- Ca5(PO4)3F (P63/m, fluorapatite, natural sedimentary apatite, near-fluorapatite composition): unit cell (measured) c = 6.88 Å
- Cu0.2Mg0.8O (powder): unit cell (measured) a = 4.22 Å
- Cu2Pb10.7Sb15.3S35 (tintinaite): unit cell (measured) a = 22.3 Å, b = 34 Å, c = 4.04 Å
- CdIn2Se4 (P-42m): unit cell (measured) a = 5.82 Å
- Li1.3Al0.3Sn0.2Ti1.5(PO4)3 (R-3c, powder, NASICON-type, nominal composition, minor AlPO4 impurity): unit cell (measured) a = 8.52 Å, c = 20.92 Å
- La1.5Mg0.5Ni7 (R-3m, Gd2Co7 type): unit cell (measured) a = 5.03 Å, c = 36.29 Å
- Sr0.7Ca0.3CuO2 (P4/mmm, ceramic, infinite-layer): unit cell (measured) a = 3.9 Å, c = 3.35 Å
- Fe4N (cubic): unit cell (measured) a = 3.79 Å
- Na2Al2Si3O10(H2O)2 (natrolite, 419 K): unit cell (measured) a = 18.43 Å, b = 18.71 Å
- Na6Sn4Se11(H2O)22 (monoclinic): unit cell (measured) a = 15.32 Å, b = 11.63 Å, c = 26.74 Å
- SrAl1.98Si0.02O3.98N0.02 (powder, monoclinic): unit cell (measured) a = 8.44 Å, b = 8.83 Å, c = 5.15 Å
- Yb (Im-3m, β, bcc, 1071 K): unit cell (measured) a = 4.45 Å